Values from experiment

compound, source, diffusion prefactor D0 [cm²/s]
"Al (chemical diffusion, 0.03 at.% Be, for Be, 773 to 908 K)", measured, 550
"Th (α, composition-average chemical diffusion, for N, 1118 to 1763 K)", measured, 0.0021
"Fe0.98Sb0.02 (chemical interdiffusion, for Sb, 1053 to 1223 K)", measured, 220
"GaAs (for Ag, 873 to 1273 K)", measured, 3.9e-11
Fe (for Ni), measured, 0.77
"Sb (trigonal, for Sb, along c, 773 to 903 K)", measured, 56
"Pb (Fm-3m, fcc, for Pb)", measured, 1.4
"Co (ferromagnetic range, for Zn, 1081 to 1393 K)", measured, 0.12